{"formula": "HgSe", "source": "measured", "gap (negative if inverted) [eV]": -0.07}
{"formula": "HgTe (F-43m, zincblende, 300 K)", "source": "measured", "gap (negative if inverted) [eV]": -0.16}
{"formula": "Sn (Fd-3m, α, 300 K)", "source": "measured", "gap (negative if inverted) [eV]": -0.413}
{"formula": "HgTe (F-43m, zincblende, bulk, inverted band structure, approximate, 295 K)", "source": "measured", "gap (negative if inverted) [eV]": -0.15}
{"formula": "HgSe (300 K)", "source": "measured", "gap (negative if inverted) [eV]": -0.061}
{"formula": "HgTe (F-43m, zincblende, E(Γ6) - E(Γ8), 4.2 K)", "source": "measured", "gap (negative if inverted) [eV]": -0.3}
{"formula": "HgTe (extrapolated from Hg1-xCdxTe alloy gaps to x=0, 4.2 K)", "source": "measured", "gap (negative if inverted) [eV]": -0.3}
{"formula": "Sn (Fd-3m, diamond cubic, semimetal)", "source": "measured", "gap (negative if inverted) [eV]": -0.4}
{"formula": "HgSe (F-43m, zincblende, E(Gamma6) - E(Gamma8), 0 K)", "source": "measured", "gap (negative if inverted) [eV]": -0.24}
{"formula": "Sn (Fd-3m, α (grey tin, diamond structure), 1.5 to 85 K)", "source": "measured", "gap (negative if inverted) [eV]": -0.413}
{"formula": "HgTe (near 0 K)", "source": "measured", "gap (negative if inverted) [eV]": -0.3}
{"formula": "HgTe (F-43m, zincblende, 77 K)", "source": "measured", "gap (negative if inverted) [eV]": -0.25}
{"formula": "Cd3As2 (low temperature, from Kane-type band model analysis)", "source": "measured", "gap (negative if inverted) [eV]": -0.12}